Measured properties

## MnAl3 (orthorhombic)
Experimental results
unit cell: a = 14.79 Å, b = 12.42 Å, c = 12.59 Å

## Ba(Pb0.8Tl0.2)3 (powder, hP56)
Experimental results
unit cell: a = 7.34 Å, c = 39.45 Å

## Na3TaF8 (monoclinic)
Experimental results
unit cell: a = 11.52 Å, b = 5.38 Å, c = 11.21 Å

## CoGa2O4 (Fd-3m, spinel, quenched from 1073 K)
Experimental results
unit cell: a = 8.32 Å

## Al2O3 (hexagonal, 298 K)
Experimental results
unit cell: a = 4.75 Å, c = 12.97 Å

## PrAs (Fm-3m, NaCl type)
Experimental results
unit cell: a = 6 Å

## Sr4La6(SiO4)6(OH)2 (P63/m, apatite)
Experimental results
unit cell: a = 9.71 Å, c = 7.23 Å

## PrO2 (Fm-3m, C1, cubic)
Experimental results
unit cell: a = 5.41 Å

## Am (fcc)
Experimental results
unit cell: a = 4.89 Å

## C (graphite, pyrolytic graphite)
Experimental results
unit cell: a = 2.46 Å, c = 6.71 Å

## CeFe4Sb12 (Im-3, filled skutterudite)
Experimental results
unit cell: a = 9.13 Å

## BaCO3 (orthorhombic)
Experimental results
unit cell: a = 8.83 Å

## MoTe2 (P63/mmc, C7)
Experimental results
unit cell: a = 3.51 Å, c = 14 Å

## VNbMoTaW
Experimental results
unit cell: a = 3.18 Å

## Mn (bcc)
Experimental results
unit cell: a = 8.91 Å

## Pr10N6Te5Cl2
Experimental results
unit cell: a = 11.91 Å, b = 13.5 Å, c = 14.88 Å